Reported measurements

## TbCo3B2 (at 5 T, 5 K)
Experimental results
saturation moment per atom: 1.15 μB

## Gd1.1Fe9.8Mo2.2 (I4/mmm, polycrystal, ThMn12 type, nominal composition, dominant phase, 298 K)
Experimental results
saturation moment per atom: 0.345 μB

## Sc3In (approximate)
Experimental results
saturation moment per atom: 0.038 μB

## Fe70Pt10B20 (amorphous, total moment divided by Fe atoms, 4.2 K)
Experimental results
saturation moment per atom: 1.8 μB

## YFe2 (crystalline compound, 4.2 K)
Experimental results
saturation moment per atom: 0.933 μB

## Gd
Experimental results
saturation moment per atom: 7.63 μB

## FeAlO3 (Pna21, powder, orthorhombic, approximate, spontaneous magnetization per Fe)
Experimental results
saturation moment per atom: 0.08 μB

## Fe0.25Ni0.75 (disordered, 300 K)
Experimental results
saturation moment per atom: 1.15 μB